Researchers measured PrKMnMoO6 (powder, double perovskite, 298 K) and found that its unit cell is a = 10.415 Å, b = 9.854 Å, c = 13.145 Å.
When CdAl2Te4 (defect chalcopyrite structure uncertain, 298 K) is measured, the unit cell is a = 6.011 Å, c = 12.21 Å.
When Ba(Fe0.5Nb0.5)O3 (perovskite) is measured, the unit cell is a = 4.06 Å.
When La2Ni2.3Ga0.7 (Mo2NiB2 type) is measured, the unit cell is a = 5.445 Å, b = 8.671 Å, c = 4.366 Å.
When Y3NiGe2 (La3NiGe2 type) is measured, the unit cell is a = 11.304 Å, b = 4.215 Å, c = 11.299 Å.
When NH4HSi2O5 (isotypic with KHSi2O5) is measured, the unit cell is a = 8.28 Å, b = 12.78 Å, c = 4.86 Å.
When URhSb (F-43m, powder, MgAgAs type) is measured, the unit cell is a = 6.531 Å.
When K3PMo12O40(H2O)4 (Pn-3m, Keggin structure type A, cubic) is measured, the unit cell is a = 11.62 Å.
Researchers measured NaAl(PO4)F (lacroixite, monoclinic) and found that its unit cell is b = 8.207 Å.
Researchers measured BaSc0.5Nb0.5O3 (perovskite, cubic or pseudocubic cell) and found that its unit cell is a = 4.129 Å.
When Bi2Sr2.33Ca0.67Cu2O8 (subcell of incommensurate superstructure, oxygen content 8+delta) is measured, the unit cell is a = 5.399 Å, b = 5.414 Å, c = 30.904 Å.
Researchers measured (NH4)2AgBi(NO2)6 (cubic) and found that its unit cell is a = 11.1 Å.
Researchers measured ErCo3B2 (P6/mmm, 298 K) and found that its unit cell is c = 3.029 Å.
Researchers measured Li2MnF5 (298 K) and found that its unit cell is b = 4.948 Å.
Researchers measured KSCN (orthorhombic) and found that its unit cell is a = 6.708 Å, b = 6.695 Å, c = 7.616 Å.
When Pt (Fm-3m, fcc, 873 K) is measured, the unit cell is a = 3.946 Å.
Researchers measured Cu0.4Co0.6Fe1.6Al0.4O4 (Fd-3m, polycrystal, spinel, 298 K) and found that its unit cell is a = 8.34 Å.
When WSi2 (I4/mmm, tetragonal, MoSi2 type) is measured, the unit cell is a = 3.212 Å, c = 7.88 Å.
Researchers measured Pr (hexagonal close-packed) and found that its unit cell is a = 3.672 Å, c = 11.835 Å.
Researchers measured (NH4)2CdNi(NO2)6 (J2_1 or related cubic structure) and found that its unit cell is a = 10.43 Å.
When Ni0.604P0.027Sn0.369 (P63/mmc, Ni3Sn2 HT, InNi2 type, annealed at 850 C, composition by EPMA) is measured, the unit cell is a = 4.065 Å, c = 5.166 Å.
When ZnP2 (ZnP2 type) is measured, the unit cell is a = 5.08 Å, c = 18.69 Å.
When Mg2Gd (Fd-3m, C15) is measured, the unit cell is a = 8.55 Å.
Researchers measured Fe3Se4 (monoclinic, I2/m setting, 81 K) and found that its unit cell is a = 6.113 Å, b = 3.486 Å, c = 11.139 Å.